Values from experiment

compound	shear modulus (lab-measured) [GPa]
ZnF2 (P42/mnm, rutile, Hill average from single-crystal elastic constants, 296 K)	39
SiO2 (amorphous, fused quartz)	33
Al (approximate average value)	25
ZrB2 (common value for TiB2, ZrB2 and HfB2, 298 K)	225
Nd (α, 298 K)	16
MgSiO3 (orthopyroxene, 298 K)	79
Mg0.76Fe0.24O (ferropericlase, isotropic average from single-crystal constants)	102
Pr (0 K)	15